Reported measurements

As measured, Al (polycrystal, 99.98% purity, mean over range, 223 to 293 K) is found to have a linear thermal expansion coefficient of 21.8 10⁻⁶/K.